Values from experiment

Measurements on Al (273 to 373 K) yield a linear thermal expansion coefficient of 22.1 10⁻⁶/K.
Measurements on LaNiO3 (rhombohedral) yield a linear thermal expansion coefficient of 12.5 10⁻⁶/K.
Measurements on Zr (273 to 373 K) yield a linear thermal expansion coefficient of 5.9 10⁻⁶/K.
Measurements on SrZrO3 (473 to 1373 K) yield a linear thermal expansion coefficient of 10.9 10⁻⁶/K.
Measurements on Cu0.776Mn0.224 (well-annealed alloy, provisional evaluated values, 293 K) yield a linear thermal expansion coefficient of 20.3 10⁻⁶/K.
Measurements on SiO2 (α-quartz, first-order coefficient of quadratic expansion, along c) yield a linear thermal expansion coefficient of 7.48 10⁻⁶/K.
By experiment, one obtains for ZrSiO4 (mean over range, 298 to 1273 K) a linear thermal expansion coefficient of 4.2 10⁻⁶/K.
By experiment, one obtains for Si3N4 (ceramic, hot-pressed sintered body) a linear thermal expansion coefficient of 3.2 10⁻⁶/K.
Measurements on Al2O3 (ceramic, nominally 99.5% pure, 298 to 773 K) yield a linear thermal expansion coefficient of 7.3 10⁻⁶/K.
Measurements on PrSi (293 to 823 K) yield a linear thermal expansion coefficient of 11.4 10⁻⁶/K.
By experiment, one obtains for Zr2SC (polycrystal, 211 MAX phase) a linear thermal expansion coefficient of 8.8 10⁻⁶/K.
Measurements on Fe (293 to 873 K) yield a linear thermal expansion coefficient of 14.7 10⁻⁶/K.
By experiment, one obtains for Sb (273 to 373 K) a linear thermal expansion coefficient of 10.56 10⁻⁶/K.
Measurements on RbH2AsO4 (along c, 223 to 323 K) yield a linear thermal expansion coefficient of 49.5 10⁻⁶/K.
By experiment, one obtains for Ir (293 to 773 K) a linear thermal expansion coefficient of 7.2 10⁻⁶/K.
Measurements on ZrSiO4 (I41/amd, zircon, along c) yield a linear thermal expansion coefficient of 6.9 10⁻⁶/K.